composition	unit cell (lab-measured)
NaAl11O17 (P63/mmc, β-alumina, Na2O-rich, 6.2-6.8% Na2O)	a = 5.594 Å, c = 22.53 Å